[measured] PbTe (cubic): Debye temperature = 150 K
[measured] Al (representative value): Debye temperature = 398 K
[measured] CaO (polycrystal, lime, 98% dense, elastic, 298 K): Debye temperature = 654 K
[measured] Hg (solid, fit where heat capacity is half the Dulong-Petit value, calorimetric): Debye temperature = 100 K
[measured] As (low-temperature value): Debye temperature = 282 K
[measured] Be (from data between one third of the Debye temperature and the Debye temperature, resistivity): Debye temperature = 1240 K
[measured] SrTiO3: Debye temperature = 490 K
[measured] Mo2BC (orthorhombic, nominal composition, calorimetric): Debye temperature = 529 K
[measured] Ag (limit T to 0 K, calorimetric): Debye temperature = 227 K
[measured] C (diamond): Debye temperature = 2230 K
[measured] YNi2B2C (calorimetric, 1.5 to 100 K): Debye temperature = 490 K
[measured] ZnF2 (P42/mnm, rutile, from Moessbauer effect): Debye temperature = 294 K
[measured] ZrRh3 (calorimetric): Debye temperature = 436 K
[measured] RbBr (Fm-3m, rocksalt, low-temperature limit, calorimetric): Debye temperature = 134 K
[measured] Zr (α (hcp)): Debye temperature = 291 K
[measured] Nb3Ge (amorphous, 0 K limit, calorimetric): Debye temperature = 222 K